By experiment, one obtains for Hg (solid) a melting point of -39 °C.
By experiment, one obtains for Ba2Ga5As5 (incongruent, approximate) a melting point of 960 °C.
Measurements on InTeI yield a melting point of 475 °C.
By experiment, one obtains for MnSi a melting point of 1280 °C.